Values from experiment

CuGaSe2 (5e+18 carriers per cm³, p-type, annealed under S or Se overpressure) by measurement -> hole mobility 20 cm²/(V s)
GaP (F-43m, zincblende, high-purity, 300 K) by measurement -> hole mobility 150 cm²/(V s)
AlSb (300 K) by measurement -> hole mobility 400 cm²/(V s)
Si (near-intrinsic impurity level, 500 K) by measurement -> hole mobility 200 cm²/(V s)
Ag6.5Sb6.5Ge37Te50 (1.3e+21 carriers per cm³, rhombohedral, carrier density from 125Te NMR, 300 K) by measurement -> hole mobility 5.8 cm²/(V s)
GaN (film, 3e+17 carriers per cm³, p-type, carbon-doped, grown by MBE, Hall) by measurement -> hole mobility 103 cm²/(V s)
Si (Fd-3m, diamond, lattice mobility, 300 K) by measurement -> hole mobility 480 cm²/(V s)
GaAs (1e+16 carriers per cm³, 298 K) by measurement -> hole mobility 330 cm²/(V s)
Ge (intrinsic, purest form, drift, 300 K) by measurement -> hole mobility 1900 cm²/(V s)
Hg0.8Cd0.2Te (2e+15 carriers per cm³, p-type, carriers is net acceptor density NA-ND, 77 K) by measurement -> hole mobility 600 cm²/(V s)
GaN (film, 7e+17 carriers per cm³, p-type, Mg-doped, Ni-assisted anneal at 600 C) by measurement -> hole mobility 2.4 cm²/(V s)
Sb2Te3 (8.9e+19 carriers per cm³, tetradymite-type, p-type, in the basal plane, Hall, 300 K) by measurement -> hole mobility 330 cm²/(V s)
C (Fd-3m, diamond, type IIa, approximate, 298 K) by measurement -> hole mobility 1400 cm²/(V s)
InP (F-43m, 1e+17 carriers per cm³, zincblende, approximate, doping about 1e17 cm-3, 300 K) by measurement -> hole mobility 150 cm²/(V s)
PbTe (2.7e+18 carriers per cm³, p-type, carrier density from 77 K Hall coefficient, Hall, 77 K) by measurement -> hole mobility 15600 cm²/(V s)
CeFe4P12 (1.4e+19 carriers per cm³, 298 K) by measurement -> hole mobility 24.9 cm²/(V s)
C16AsF5 (average carrier mobility, acceptor graphite intercalation compound, in the basal plane, 300 K) by measurement -> hole mobility 3200 cm²/(V s)
Ge (relatively pure, lattice scattering limited, 300 K) by measurement -> hole mobility 1900 cm²/(V s)
PtSb2 (2.1e+18 carriers per cm³, p-type, Te doped, Hall, 77 K) by measurement -> hole mobility 860 cm²/(V s)
Pb0.99K0.01Te0.70Se0.25S0.05 (p-type, nominal composition, possibly nanostructured, Hall, 298 K) by measurement -> hole mobility 350.2 cm²/(V s)
Cd4Sb3 (β, monoclinic) by measurement -> hole mobility 110 cm²/(V s)
GaN (P63mc, film, wurtzite, Mg-doped p-type epitaxial layer, 30 to 40 ohm cm, 298 K) by measurement -> hole mobility 10 cm²/(V s)
Ge (pure material, approximate guide value, 300 K) by measurement -> hole mobility 1900 cm²/(V s)
Si (Fd-3m, diamond, acceptor density about 1e15 cm-3, 300 K) by measurement -> hole mobility 450 cm²/(V s)